## Y3Fe5O12 (Ia-3d, garnet, 298 K)
Measured results
saturation magnetisation: 0.17 T

## Fe (high purity)
Measured results
saturation magnetisation: 2.16 T

## (MnO)0.426(MgO)0.13(Fe2O3)0.444 (ceramic, sintered sphere, extrapolated to infinite field, 77 K)
Measured results
saturation magnetisation: 0.51 T

## Gd0.537Au0.463 (amorphous)
Measured results
saturation magnetisation: 1.76 T

## Fe0.717Al0.283 (16 mass% Al)
Measured results
saturation magnetisation: 0.8 T

## Fe79B16Si5 (amorphous, metallic glass; listed as maximum induction)
Measured results
saturation magnetisation: 1.58 T

## EuO (cubic, 0 K)
Measured results
saturation magnetisation: 2.36 T

## Fe2O3 (α, haematite, weak ferromagnetism from spin canting, above Morin transition)
Measured results
saturation magnetisation: 0.00276 T

## Ni (4.21 K)
Measured results
saturation magnetisation: 0.664 T

## BaFe12O19 (P63/mmc, M-type hexaferrite)
Measured results
saturation magnetisation: 0.45 T

## Eu2Er1Ga0.7Fe4.3O12 (Ia-3d, garnet, flux-grown)
Measured results
saturation magnetisation: 0.0248 T

## Mn4N (film, epitaxial (100) film on MgO(001) or SrTiO3(001), c/a 0.99)
Measured results
saturation magnetisation: 0.182 T

## MgFe2O4 (spinel, 298 K)
Measured results
saturation magnetisation: 0.226 T

## Y2.6Sm0.4Ga1.2Fe3.8O12 (Ia-3d, garnet)
Measured results
saturation magnetisation: 0.0199 T

## Mn2Ru0.48Ga (F-43m, film, C1b, film on MgO)
Measured results
saturation magnetisation: 0.0264 T

## Fe (film, 10 nm thick film, 300 K)
Measured results
saturation magnetisation: 2.161 T